- Au0.687Ag0.313 (273 K): thermal conductivity (experimental) 80 W/(m K)